Reported measurements

When HoRh2Si2 (I4/mmm, ThCr2Si2 type, upper transition TN1, at 0.01 T along [001]) is measured, the Néel temperature is 29.1 K. Researchers measured UPt3 (extremely small ordered moment) and found that its Néel temperature is 5 K. Researchers measured FeSn and found that its Néel temperature is 373 K. When CoO is measured, the Néel temperature is 291 K. When Mn3GaC is measured, the Néel temperature is 153 K. Researchers measured CeMg and found that its Néel temperature is 20 K. Researchers measured Na0.85CoO2 (γ, magnetic transition, about 100% volume fraction, nominal composition) and found that its Néel temperature is 27 K. Researchers measured Ho (hexagonal sites) and found that its Néel temperature is 132 K. When Mn3GaN0.9 (perovskite, on heating, first-order transition) is measured, the Néel temperature is 326 K. Researchers measured Cr1.44Fe0.56O3 and found that its Néel temperature is 216 K. Researchers measured Cu2FeSnS4 (I-42m, stannite) and found that its Néel temperature is 7 K. When TbMnO3 (upper of two magnetic transitions) is measured, the Néel temperature is 41 K. Researchers measured Ca2FeGaO5 and found that its Néel temperature is 315 K. When Ho (helical order) is measured, the Néel temperature is 130 K. When GdAg (Pm-3m, CsCl type) is measured, the Néel temperature is 150 K. When Er3Cu4Si4 (powder, Er(4e) sublattice, lower ordering temperature) is measured, the Néel temperature is 3.3 K. When FeAsO4(H2O)2 (scorodite) is measured, the Néel temperature is 16 K. When TbMnO3 (Pnma, orthorhombic Pbnm, Mn sublattice ordering, approximate) is measured, the Néel temperature is 41 K. Researchers measured Fe2O3 (R-3c, hematite (α), weakly ferrimagnetic above 260 K) and found that its Néel temperature is 955 K. Researchers measured PrCo2Si2 and found that its Néel temperature is 30 K. Researchers measured EuFeO3 (perovskite) and found that its Néel temperature is 663 K. When MnCl2 (approximate, susceptibility anomaly) is measured, the Néel temperature is 2 K. Researchers measured MnTiO3 (R-3, ilmenite) and found that its Néel temperature is 64 K. Researchers measured Er and found that its Néel temperature is 86 K.